Experimental results

- Ar (solid): density (lab-measured) 1.62 g/cm³
- CaS (oldhamite, specific gravity of mineral): density (lab-measured) 2.58 g/cm³
- LiAl(OH)PO4 (montebrasite): density (lab-measured) 2.99 g/cm³
- Bi (rhombohedral, specific gravity of mineral): density (lab-measured) 9.8 g/cm³
- SiC (300 K): density (lab-measured) 3.21 g/cm³
- Bi2Sr2CuO6 (Cmmm, oxygen content 6±δ): density (lab-measured) 7.13 g/cm³
- (BiS)1.2(TiS2)2 (polycrystal): density (lab-measured) 4.57 g/cm³
- CuGaS2 (gallite): density (lab-measured) 4.36 g/cm³